GaAs (n-type Si-doped, deuterium used as tracer, for H) | lab-measured | diffusion prefactor D0 115 cm²/s
Ge (Fd-3m, diamond, for Ge, 1039 to 1201 K) | lab-measured | diffusion prefactor D0 7.8 cm²/s